In the laboratory, InP (direct, at zone centre, 0 K) shows a band gap of 1.4 eV. In the laboratory, HgI2 (α, tetragonal, direct) shows a band gap of 2.1 eV. In the laboratory, Sr2CdGe2OS6 (tetragonal) shows a band gap of 3.0 eV. In the laboratory, HfO2 shows a band gap of 5.6 eV. According to lab measurements, Cu2GeSe3 (monoclinic) has a band gap of 0.8 eV. In the laboratory, TiO2 (C2/m, bronze, TiO2(B)) shows a band gap of 3.1 eV. According to lab measurements, CuI (F-43m, sphalerite, direct, 298 K) has a band gap of 3.0 eV. According to lab measurements, Ne (solid, direct) has a band gap of 21.7 eV. According to lab measurements, GaAs (cubic, direct, fit extrapolated to 0 K, 0 K) has a band gap of 1.5 eV. According to lab measurements, CuI (approximate) has a band gap of 3.0 eV. According to lab measurements, K2Sb8Se13 has a band gap of 0.8 eV. According to lab measurements, CdSe (P63mc, wurtzite, direct, average over polarisations, 298 K) has a band gap of 1.7 eV.